Experimental results

In the laboratory, Mg3Si4O10(OH)2 (C2/c, at 589 nm, talc 2M, middle principal value) shows a refractive index of 1.58.
In the laboratory, LiInS2 (at 1600 nm, as-grown, greatest principal value) shows a refractive index of 2.1538.
In the laboratory, Sr2SiO4(H2O) (at 589 nm, least principal value) shows a refractive index of 1.638.
In the laboratory, Mn (at 435.8 nm) shows a refractive index of 2.08.
According to lab measurements, SiC (at 190 nm, 298 K) has a refractive index of 4.05.
In the laboratory, ZnS (at 5000 nm) shows a refractive index of 2.26.
According to lab measurements, Al2O3 (R-3c, at 700 nm, α (corundum), ruby, lightly Cr-doped, along c) has a refractive index of 1.755.
In the laboratory, LiSc(SO4)2(H2O)2 (at 589 nm, greatest principal value) shows a refractive index of 1.53.
According to lab measurements, Na0.4Ca0.6Al1.6Si2.4O8 (at 589 nm, low-temperature plagioclase (labradorite), greatest principal value) has a refractive index of 1.568.
In the laboratory, ZnSe (at 3000 nm, CVD, Raytheon Raytran) shows a refractive index of 2.438.
In the laboratory, BaTiO3 (film, at 1064 nm, Ce-doped) shows a refractive index of 2.08.
In the laboratory, Y4GeO8 (at 589 nm, greatest principal value) shows a refractive index of 1.887.